Experimental results

- As2O3 (273 K): heat capacity (lab-measured) 90.29 J/(mol K)
- SiC: heat capacity (lab-measured) 29.2 J/(mol K)
- HgO (red, orthorhombic, 298 K): heat capacity (lab-measured) 44.06 J/(mol K)
- Cu (300 K): heat capacity (lab-measured) 24.44 J/(mol K)
- BN (P63/mmc, h-BN, 300 K): heat capacity (lab-measured) 19.92 J/(mol K)
- UN (298.15 K): heat capacity (lab-measured) 47.57 J/(mol K)
- W (polycrystal, 99.95% purity): heat capacity (lab-measured) 26.2 J/(mol K)
- Fe (273 K): heat capacity (lab-measured) 24.37 J/(mol K)
- HgS (F-43m, metacinnabar, 298 K): heat capacity (lab-measured) 48.54 J/(mol K)
- UN (Fm-3m, rock salt): heat capacity (lab-measured) 47.4 J/(mol K)
- CuAl2 (mean over 17-100 C, 290 to 373 K): heat capacity (lab-measured) 73.56 J/(mol K)
- PbSO4 (Pnma, anglesite, 298 K): heat capacity (lab-measured) 104.3 J/(mol K)